Measured properties

- GaAs (acceptor, ground state 1S3/2, low temperature, epitaxial layers, for Zn): defect level above the valence band (experimental) 30.7 meV
- GaAs (acceptor binding energy, for Be): defect level above the valence band (experimental) 28 meV
- SiC (P63mc, 6H, acceptor, for Al): defect level above the valence band (experimental) 239 meV
- ZnSe (acceptor, for P): defect level above the valence band (experimental) 700 meV
- Ge (lower of two levels, for Cr): defect level above the valence band (experimental) 70 meV
- GaN (film, acceptor, ground state, substitutional Mg, for Mg): defect level above the valence band (experimental) 224 meV
- ZnSe (film, shallow acceptor, strain-corrected, lightly doped, for N): defect level above the valence band (experimental) 111.3 meV
- GaAs (acceptor on Ga site, for Mg): defect level above the valence band (experimental) 28.4 meV
- Si (acceptor, thermal ionisation energy, for Tl): defect level above the valence band (experimental) 240 meV
- Hg0.78Cd0.22Te (acceptor, for Sb): defect level above the valence band (experimental) 11 meV
- ZnSe (acceptor, substitutional, for Li): defect level above the valence band (experimental) 114 meV
- AlN (acceptor, for Mg): defect level above the valence band (experimental) 630 meV
- InP (shallow acceptor binding energy, for Zn): defect level above the valence band (experimental) 43 meV
- Hg0.79Cd0.21Te (6e+16 carriers per cm³, acceptor, p-type, for Sb): defect level above the valence band (experimental) 7 meV
- InN (P63mc, wurtzite, acceptor activation energy, for Mg): defect level above the valence band (experimental) 60 meV
- GaAs (acceptor on As site, for C): defect level above the valence band (experimental) 26 meV
- CdTe (acceptor, for N): defect level above the valence band (experimental) 56 meV
- GaN (film, acceptor, Ca-implanted, annealed 1150 °C, for Ca): defect level above the valence band (experimental) 169 meV
- ZnSe (film, acceptor activation energy, net acceptors 6.7e17 cm-3, annealed in Zn vapour, for N): defect level above the valence band (experimental) 109 meV
- Si (A+ state, second hole bound to neutral acceptor, approximate, for B): defect level above the valence band (experimental) 2 meV
- AlN (acceptor, thermal activation energy, for Mg): defect level above the valence band (experimental) 630 meV
- Hg0.61Cd0.39Te (acceptor, approximate, Sb-doped p-type, for Sb, 4.2 K): defect level above the valence band (experimental) 30 meV
- CdTe (acceptor, Te site; other work gives 58-60 meV, for As): defect level above the valence band (experimental) 92 meV
- C (diamond, substitutional acceptor, dilute concentration, for B): defect level above the valence band (experimental) 370 meV
- ZnO (shallow acceptor, approximate, for Li): defect level above the valence band (experimental) 300 meV
- SiC (P63mc, 6H, acceptor, cubic site c1, for B): defect level above the valence band (experimental) 723 meV
- InSb (acceptor, from absorption edge shift, for Zn or Cd, 10 K): defect level above the valence band (experimental) 7.9 meV
- Ge (acceptor complex, ionization energy, A2 line set of split ground state, for Be-H complex): defect level above the valence band (experimental) 10.79 meV
- Hg0.766Cd0.234Te (film, acceptor, for Hg vacancy): defect level above the valence band (experimental) 19 meV
- Si (acceptor, for Al): defect level above the valence band (experimental) 68.7 meV
- Ge (acceptor, for Tl): defect level above the valence band (experimental) 13.1 meV
- ZnSe (film, acceptor, corrected to unstrained, extrapolated to 0 K, for O): defect level above the valence band (experimental) 84 meV